Experimental results

compound, source, band gap [eV]
"BaZrO3 (Pm-3m, cubic perovskite)", lab-measured, 5.3
Ce4Si3S12 (trigonal), lab-measured, 2.38
"C (Fd-3m, diamond, types I and IIa)", lab-measured, 5.5
CdSnP2, lab-measured, 1.17